| Compound | $E_g$ (eV) |
|---|---|
| zinc orthosilicate | 5.4 |
| silicon diphosphide | 2.0 |
| Sm2Mn3Sb4S12 | 1.5 |
| SmPt2Si2 | 0 |
| CsSmGeSe4 | 2.2 |
| samarium dititanate | 3.5 |